{"formula": "Mn3B2O6", "source": "experimental", "Néel temperature [K]": 35}
{"formula": "Mn3Pt0.5Rh0.5", "source": "experimental", "Néel temperature [K]": 685}